Fe (zone refined, 20 ppm C) | measured | melting point 1527 °C
BaNbCl7 (incongruent) | measured | melting point 268 °C
In2Br4 | measured | melting point 198 °C
ZrC (face-centered cubic) | measured | melting point 3500 °C
FeVO4 | measured | melting point 870 °C
Pr2SnSe4 (incongruent) | measured | melting point 860 °C
Pt | measured | melting point 1770 °C
Zr | measured | melting point 1852 °C
Mn | measured | melting point 1250 °C
ThO2 | measured | melting point 3330 °C
Sr2Te3 (incongruent) | measured | melting point 920 °C
MnF2 (P42/mnm, rutile) | measured | melting point 930 °C
COS | measured | melting point -138.2 °C
Th2Se3 (incongruent (peritectic decomposition)) | measured | melting point 1480 °C
Bi12SiO20 | measured | melting point 900 °C
Fe5Mo3 (incongruent, to liquid and sigma phase) | measured | melting point 1488 °C
Na2B4O7 (α, orthorhombic) | measured | melting point 742.5 °C
TaAl3 | measured | melting point 1608 °C
NaBO2(H2O)4 (triclinic) | measured | melting point 57 °C
Gd(NO3)3(H2O)6.5 | measured | melting point 91 °C
WSi2 (rounded to nearest 100 °C) | measured | melting point 2200 °C
Ti3Al | measured | melting point 1600 °C
Na2Si2O5 (α, high-temperature orthorhombic) | measured | melting point 874 °C
CdSO4 | measured | melting point 1000 °C
CSSe | measured | melting point -85 °C
GeO2 (hexagonal) | measured | melting point 1115 °C
ZrC (cubic, approximate) | measured | melting point 3530 °C
Th7Se12 | measured | melting point 1460 °C
P(OH)4ClO4 | measured | melting point 47 °C
Y3Al5O12 (Ia-3d, garnet, Nd-doped) | measured | melting point 1970 °C
PbBi4S7 (cannizzarite (bonchevite)) | measured | melting point 750 °C
Sb2O3 | measured | melting point 654.8 °C